Values from experiment

Experiments find that SiO2 (P42/mnm, stishovite) has a heat capacity of 10.27 cal/(mol K).

Experiments find that CaMgSiO4 (monticellite, 298 K) has a heat capacity of 29.45 cal/(mol K).

Experiment gives CaCl2 a heat capacity of 17.41 cal/(mol K).

Experiment gives MnS2O6(H2O)2 (298 K) a heat capacity of 57.68 cal/(mol K).

Experiment gives Ho (hcp, 298 K) a heat capacity of 6.49 cal/(mol K).

Experiment gives PbF2 (mean over 0 to 34 C, 273 to 307 K) a heat capacity of 17.67 cal/(mol K).

Experiment gives NaCNO (298 K) a heat capacity of 20.7 cal/(mol K).

Experiments find that CaF2 (298 K) has a heat capacity of 15.86 cal/(mol K).

Experiments find that Fe4N (298 K) has a heat capacity of 29.27 cal/(mol K).

Experiments find that Ni0.4444Se0.5556 (298.15 K) has a heat capacity of 6.037 cal/(mol K).

Experiments find that Fe2SiO4 (fayalite, 298 K) has a heat capacity of 31.764 cal/(mol K).

Experiments find that FeSi2 (β-lebeanite, 298 K) has a heat capacity of 15.79 cal/(mol K).